- Si (singly positive vacancy component, for B): diffusion prefactor D0 (experimental) 166.3 cm²/s
- CdTe (for Sn, 973 to 1198 K): diffusion prefactor D0 (experimental) 0.083 cm²/s